How wide is the band gap in CdAlInS4? It's about 3.2 eV.

Cadmium selenochromite (CdCr2Se4) is a semiconductor whose band gap is 1.3 eV.